## Ba2TiO4 (298 K)
Measured results
formation enthalpy: -538 kcal/mol

## Be2O(OH)2 (precipitate)
Measured results
formation enthalpy: -366 kcal/mol

## ZrCl3 (298 K)
Measured results
formation enthalpy: -171 kcal/mol

## NaBr (298 K)
Measured results
formation enthalpy: -86 kcal/mol